Measured properties

[measured] CaPtO3 (orthorhombic): unit cell = a = 3.123 Å, b = 9.912 Å, c = 7.346 Å
[measured] Pr (Fm-3m, fcc, 298 K): unit cell = a = 5.15 Å
[measured] CsCl0.95Br0.05 (Fm-3m, rock-salt, 833 K): unit cell = a = 7.013 Å
[measured] Ca3ZrSi2O9 (baghdadite, natural, about 11% Ti on Zr site): unit cell = a = 10.42 Å, b = 10.16 Å, c = 7.36 Å
[measured] CoSn (P6/mmm, CoSn type (B35)): unit cell = a = 5.279 Å, c = 4.258 Å
[measured] PtAs2 (Pa-3, sperrylite, pyrite type): unit cell = a = 5.92 Å
[measured] HfN (fcc): unit cell = a = 4.518 Å
[measured] PdBi (P63/mmc, sobolevskite): unit cell = a = 4.23 Å, c = 5.69 Å
[measured] HoBa2Cu3O7 (powder, orthorhombic 123 structure, sample aged 3 days): unit cell = c = 11.68 Å
[measured] Cd (film, hexagonal, 1936 data, probably old angstrom (kX) scale, 382 K): unit cell = a = 2.978 Å
[measured] Y3Ru4Ge13 (Pm-3n, Pr3Rh4Sn13 type): unit cell = a = 8.962 Å
[measured] PdCu3 (Pm-3m, L1_2): unit cell = a = 3.65 Å
[measured] ZrO2 (powder, monoclinic, in oxidized Zr(Cr0.4Fe0.6)2 powder, 298 K): unit cell = a = 5.145 Å, b = 5.184 Å, c = 5.314 Å
[measured] Sn4P3 (Bi3Se4 type): unit cell = a = 3.968 Å
[measured] CeVO4 (I41/amd, powder, zircon, 300 K): unit cell = a = 7.402 Å, c = 6.498 Å
[measured] LiVO(PO4) (powder, triclinic): unit cell = a = 6.731 Å, b = 7.202 Å, c = 7.923 Å
[measured] Yb3Al5O12 (Ia-3d, garnet): unit cell = a = 11.939 Å
[measured] PuS: unit cell = a = 5.536 Å
[measured] AgCl (Fm-3m, rock salt, 293 K): unit cell = a = 5.545 Å
[measured] In (I4/mmm, tetragonal): unit cell = a = 3.253 Å, c = 4.946 Å
[measured] Sr9.402Na0.209(PO4)6B0.996O2 (trigonal): unit cell = a = 9.734 Å, c = 7.279 Å
[measured] (NH4)2CuCl4(H2O)2 (P42/mnm, H4_1 (K2CuCl4(H2O)2 type)): unit cell = c = 8 Å
[measured] Na3NbO4 (powder, form A, monoclinic): unit cell = a = 11.095 Å, b = 12.993 Å, c = 5.73 Å
[measured] LaOBr (P4/nmm, PbFCl type): unit cell = a = 4.159 Å